Q: What bulk modulus has been measured for Th (isothermal, 298 K)?
A: 54.3 GPa.

Task: give the experimental result for Ti2SnC.
Answer: bulk modulus 152 GPa

Task: give the experimental result for Na3As (α).
Answer: bulk modulus 24.5 GPa

Q: What bulk modulus has been measured for Yb (isothermal, 298 K)?
A: 13.3 GPa.